Experimental results

formula & method & effective paramagnetic moment [μB] \\
\hline
Cu0.9927Mn0.0073 (annealed, quenched-melt ingot, for Mn) & experiment & 5.04 \\